Values from experiment

Experiment gives PCl3 a melting point of 182.82 K.